Laboratory data

compound & method & optical gap [eV] \\
\hline
CsI & experiment & 6.3 \\